Laboratory data

formula	core-level binding energy (experimental) [eV]
Ti3SiC2 (1s, for C)	281
Pm (4d3/2, for Pm)	120